Table 2. Bandgap of some solids
Material	$E_g$ (eV)
OsS2	2.0
B2S3	3.7